Laboratory data

## LiTl (Pm-3m, β-brass type, 300 K)
Measured results
unit cell: a = 3.43 Å

## Li0.5Cr0.5Ga2O4 (spinel)
Measured results
unit cell: a = 8.2 Å